{"formula": "Tb117Fe52Ge112 (Fm-3m, Tb117Fe52Ge112 type)", "source": "experimental", "unit cell": "a = 28.58 Å"}
{"formula": "LuGaZn3O6 (R-3m, (1,3)-type)", "source": "experimental", "unit cell": "a = 3.344 Å, c = 40.88 Å"}
{"formula": "La1.85Sr0.15CuO4 (I4/mmm, tetragonal K2NiF4 type, 298 K)", "source": "experimental", "unit cell": "a = 3.777 Å, c = 13.226 Å"}
{"formula": "H5O2BF4 (173 K)", "source": "experimental", "unit cell": "a = 6.584 Å, b = 9.725 Å, c = 7.084 Å"}
{"formula": "Be3Al2Si6O18 (P6/mcc, beryl, 298 K)", "source": "experimental", "unit cell": "a = 9.215 Å, c = 9.19 Å"}
{"formula": "Mn (α)", "source": "experimental", "unit cell": "a = 8.908 Å"}
{"formula": "IrSb3 (Im-3, CoAs3 type (skutterudite))", "source": "experimental", "unit cell": "a = 9.249 Å"}
{"formula": "Li0.5Al2.5O4 (spinel)", "source": "experimental", "unit cell": "a = 7.903 Å"}
{"formula": "Cr2Al (C48 type)", "source": "experimental", "unit cell": "a = 3.004 Å, c = 8.647 Å"}
{"formula": "(SmS)1.19TaS2 (SmS (Q) subcell of misfit layer compound)", "source": "experimental", "unit cell": "a = 5.562 Å, b = 5.648 Å, c = 22.56 Å"}
{"formula": "NiAsS (gersdorffite, natural mineral, simple cubic lattice)", "source": "experimental", "unit cell": "a = 5.719 Å"}
{"formula": "MnCr2S4 (Fd-3m, spinel)", "source": "experimental", "unit cell": "a = 10.06 Å"}